Reported measurements

formula	unit cell (experimental)
Sr10(P0.98Mn0.02O4)6F2 (P63/m, apatite)	a = 9.73 Å, c = 7.29 Å
AcF3 (P63/mmc, LaF3 type (tysonite))	a = 4.28 Å, c = 7.54 Å
Th(OH)2CrO4(H2O)	a = 7.68 Å, b = 6.11 Å, c = 6.94 Å
Ca3Co3.9In0.1O9 (ceramic, misfit-layered, b1 of two misfit sublattices, nominal composition)	b = 4.56 Å
Ni2(OH)3Br (botallackite type, monoclinic)	c = 5.84 Å
ScB2 (P6/mmm, powder, AlB2 type)	a = 3.15 Å
Fe2TiO4 (spinel, ambient conditions)	a = 8.54 Å
Nb0.975W0.025	a = 3.28 Å
CdBi4S7 (pavonite homologue N=2)	a = 13.11 Å, b = 4 Å, c = 11.77 Å
Fe2(H2O)3(TeO3)2(SO4) (poughite)	a = 9.66 Å, b = 14.2 Å, c = 7.86 Å
Ga6SnTe10 (rhombohedral)	c = 17.69 Å
GeSe0.775Te0.225 (cubic, 907 K)	a = 5.8 Å
CaSO4 (anhydrite II, orthorhombic)	a = 6.96 Å, b = 6.95 Å, c = 6.21 Å
K2B6H2O11 (298 K)	a = 9.04 Å, b = 6.61 Å, c = 16 Å
TiN (face-centred cubic)	a = 4.23 Å
Mg3Si4O10(OH)2 (talc 2M1)	a = 5.29 Å, b = 9.16 Å, c = 18.95 Å
Sr3In2P4	a = 16.32 Å, b = 6.83 Å, c = 4.29 Å
CuTeBr (tetragonal)	a = 16.42 Å, c = 4.71 Å
CdS (film, 22H, polytype assigned from three weak extra reflections)	c = 74.47 Å
Li3GaN2 (Ia-3, cubic)	a = 9.61 Å
CsF (cF8)	a = 6.01 Å
Ba6Ti17O40 (monoclinic)	b = 17.1 Å, c = 9.89 Å
Fe0.75Ge0.25 (P63/mmc, Mg3Cd type (DO19))	a = 5.18 Å, c = 4.23 Å
SnMo5O8	a = 7.53 Å, b = 9.27 Å, c = 9.97 Å
Nd4Ni2Ga17 (Ce4Ni2Ga17 type)	a = 4.26 Å, c = 45.55 Å
Tb3Ni13B2 (P6/mmm, 298 K)	c = 10.91 Å
FePS (arsenopyrite type, 298 K)	c = 5.64 Å
(NH4)3FeF6 (Fm-3m, (NH4)3AlF6 type)	a = 9.2 Å
Nd3Te4 (I-43d, Th3P4 type)	a = 9.43 Å
CeNiAl (P-62m, ZrNiAl type)	a = 6.98 Å, c = 4.02 Å
Ta2O5 (ζ, tetragonal, high-temperature)	a = 3.8 Å
Fe5SiB2 (I4/mcm, Cr5B3 type)	a = 5.54 Å, c = 10.32 Å